Experimental results

As measured, Cu2O (298 K) is found to have a standard entropy of 92 J/(mol K).

As measured, Fe3C is found to have a standard entropy of 107.5 J/(mol K).

As measured, AlCl3 (monoclinic, 298.15 K) is found to have a standard entropy of 111 J/(mol K).

AuI (298 K) was studied experimentally, and its standard entropy equals 111.1 J/(mol K).

Nd2(WO4)3 was studied experimentally, and its standard entropy equals 393 J/(mol K).

Bi3TaO7 (298.15 K) was studied experimentally, and its standard entropy equals 304.3 J/(mol K).

As measured, AsS (α, realgar, 298.15 K) is found to have a standard entropy of 62.9 J/(mol K).

Se (hexagonal, 298 K) was studied experimentally, and its standard entropy equals 42.3 J/(mol K).

As measured, CaSeO3(H2O) (298 K) is found to have a standard entropy of 168.75 J/(mol K).

Pb (298.15 K) was studied experimentally, and its standard entropy equals 63.97 J/(mol K).

Al2SiO5 (andalusite, 298.15 K) was studied experimentally, and its standard entropy equals 91.4 J/(mol K).

MoOF4 (P21/c, 298 K) was studied experimentally, and its standard entropy equals 151 J/(mol K).

ReO2 (298 K) was studied experimentally, and its standard entropy equals 47.8 J/(mol K).

As measured, Sb (sIII, 298.15 K) is found to have a standard entropy of 45.7 J/(mol K).

As measured, TeBr4 (298 K) is found to have a standard entropy of 258 J/(mol K).

Re (P63/mmc, hcp, uncertain, 298 K) was studied experimentally, and its standard entropy equals 37.2 J/(mol K).